Experimental results

Experiments find that CuInSe2 (electroreflectance, 77 K) has a band gap of 1.04 eV.
Experiments find that InP (F-43m, zincblende, 0 K) has a band gap of 1.4 eV.
Experiment gives InAs (F-43m, zincblende, direct, 80 K) a band gap of 0.41 eV.
Experiment gives ZnO0.7S0.3 (film) a band gap of 2.7 eV.
Experiments find that Bi24O31Cl10 has a band gap of 2.8 eV.
Experiments find that PbSe (direct, 0 K) has a band gap of 0.17 eV.
Experiment gives CdIn2Se4 (P-42m, α, indirect, absorption edge) a band gap of 1.51 eV.
Experiments find that CuBi2O4 has a band gap of 1.75 eV.
Experiments find that Cu2S (α, orthorhombic) has a band gap of 1.3 eV.
Experiments find that AlSb (77 K) has a band gap of 1.69 eV.
Experiment gives Ba4Ge3S9Cl2 (P63) a band gap of 2.91 eV.
Experiment gives CuInTe2 (direct, 300 K) a band gap of 0.96 eV.
Experiments find that CdP4 (P21/c, monoclinic) has a band gap of 1.0 eV.
Experiments find that CuInS2 (77 K) has a band gap of 1.55 eV.
Experiment gives Rb2ZnSi3S8 (triclinic) a band gap of 3.66 eV.
Experiments find that CdS (film, approximate value, polycrystalline film, 300 K) has a band gap of 2.4 eV.
Experiments find that PbTe (direct, thermal gap, extrapolated to zero pressure, Hall effect and resistivity, 298 K) has a band gap of 0.29 eV.
Experiments find that Cr2Ge2Te6 (indirect, approximate) has a band gap of 0.6 eV.
Experiments find that FeAs2 (thermal gap, intrinsic above 170 K, resistivity vs temperature) has a band gap of 0.22 eV.
Experiment gives SrZnGeS4 (orthorhombic) a band gap of 3.63 eV.
Experiment gives Si (crystalline, 298 K) a band gap of 1.11 eV.
Experiment gives ZnO (bulk, approximate near-gap emission energy) a band gap of 3.37 eV.
Experiment gives KBr (298 K) a band gap of 7.8 eV.
Experiments find that SiC (P63mc, 6H) has a band gap of 3.02 eV.
Experiment gives CrSi2 (thermal gap from resistivity slope, high-temperature resistivity) a band gap of 0.3 eV.
Experiments find that Si (monocrystalline and multicrystalline) has a band gap of 1.12 eV.
Experiments find that Pb0.99Mn0.01Te (interband magneto-optics, 1.8 K) has a band gap of 0.22 eV.
Experiments find that AlP (F-43m, zincblende, indirect, cryogenic temperature) has a band gap of 2.45 eV.
Experiment gives YLiF4 a band gap of 10.48 eV.
Experiments find that TaS3 (orthorhombic, charge-density-wave (Peierls) gap 2Δ, below the Peierls transition, magnetic susceptibility vs temperature) has a band gap of 0.11 eV.
Experiments find that Pb10Ag3Sb11S28 has a band gap of 1.39 eV.
Experiments find that Ga0.468In0.532As (direct, lattice matched to InP, 7 K) has a band gap of 0.8 eV.